Reported measurements

## SiC (α, 298 to 1773 K)
Experimental results
linear thermal expansion coefficient: 5.5 10⁻⁶/K

## Mn3Al2(SiO4)3 (Ia-3d, spessartite garnet, 313 K)
Experimental results
linear thermal expansion coefficient: 8.2 10⁻⁶/K

## LiYF4 (I41/a, scheelite, along a)
Experimental results
linear thermal expansion coefficient: 14 10⁻⁶/K

## Cr2(MoO4)3 (orthorhombic Sc2(WO4)3 type, along a, 693 to 1023 K)
Experimental results
linear thermal expansion coefficient: -2.4 10⁻⁶/K

## BaTh(VO4)2 (monoclinic, along a, 298 K)
Experimental results
linear thermal expansion coefficient: 6.9 10⁻⁶/K

## SiC (100 to 1400 K)
Experimental results
linear thermal expansion coefficient: 5.4 10⁻⁶/K

## Cu (Fm-3m, fcc, 500 K)
Experimental results
linear thermal expansion coefficient: 18 10⁻⁶/K

## Cu12Sb4S13 (tetrahedrite)
Experimental results
linear thermal expansion coefficient: 10 10⁻⁶/K

## LaNbO4 (I41/a, tetragonal scheelite-type, average above the monoclinic-tetragonal transition)
Experimental results
linear thermal expansion coefficient: 7.1 10⁻⁶/K

## SiO2 (β1 tridymite, mean from 25 C, spans phase transition, 298 to 436 K)
Experimental results
linear thermal expansion coefficient: 28 10⁻⁶/K

## ZnS (α (hexagonal))
Experimental results
linear thermal expansion coefficient: 5.9 10⁻⁶/K

## SnO2 (approximate, below 300 C)
Experimental results
linear thermal expansion coefficient: 4 10⁻⁶/K